Experimental results

Task: give the experimental result for Si (amorphous, at 413.3 nm, sensitive to preparation and hydrogen content).
Answer: refractive index 4.4